Gap
- V2AlC: 0 eV
- UAl2: 0 eV
- BaAl2S4: 4.1 eV
- ZrAl3: 0 eV
- Ti3AlC2: 0 eV
- CePd5Al2: 0 eV